OsZr is a metal, with no energy gap. CsOs2O6 is metallic, so its energy gap is 0 eV.